Reported measurements

compound & method & unit cell \\
\hline
TiS2 (P-3m1, CdI2 type) & experiment & a = 3.41 Å \\
NaHSO4 (triclinic) & experiment & a = 7 Å, b = 7.12 Å, c = 6.71 Å \\